NaCl (at 1 kHz) by measurement -> static permittivity 5.9
Ca0.4Li0.3Nd0.3TiO3 (ceramic, microwave frequency) by measurement -> static permittivity 113
PbTiO3 (film, reactively sputtered) by measurement -> static permittivity 80
RbI (Fm-3m, NaCl structure, 350 K) by measurement -> static permittivity 5
GaAs (microwave substrate, resistivity 10^7 ohm cm) by measurement -> static permittivity 12
CdGa2S4 (in the basal plane, 300 K) by measurement -> static permittivity 12
ZnS (at 94 GHz) by measurement -> static permittivity 8.6
CaF2 (fluorite) by measurement -> static permittivity 6.8
Ba2Ti9O20 (ceramic, microwave frequency, made from BaTi4O9 and TiO2) by measurement -> static permittivity 39
Sr(Dy0.5Ta0.5)O3 (ceramic, perovskite, microwave frequency) by measurement -> static permittivity 28
Si0.72C0.28 (amorphous, film, hydrogenated (a-SixC1-x:H), plasma CVD film) by measurement -> static permittivity 7.3
Si (rounded to two digits, 298 K) by measurement -> static permittivity 12